Ca2Mg5Si8O22(OH)2 (tremolite) | experimental | thermal conductivity 4.78 W/(m K)
Mo (Im-3m, bcc, 293 K) | experimental | thermal conductivity 142 W/(m K)